compound	band gap (measured) [eV]
ZnSe (direct; zincblende and wurtzite not distinguished, 300 K)	2.7
GaP	2.29
BaZrS3 (perovskite, direct, UV-Vis and photoluminescence)	1.73
CeO2	2.86
Si (phosphorus-doped, 293 K)	1.11
InSb (at 0 or 4 K, 4 K)	0.2
La2NiMnO6 (direct)	1.08
CdGa2Se4 (I-4, film, direct, optical absorption)	2.51
ZnO (bulk literature value)	3.37
SiC (P63mc, 8H, exciton energy gap, 4.2 K)	2.8
GaN (P63mc, wurtzite, 300 K)	3.44
HgO (Pnma, montroydite)	1.9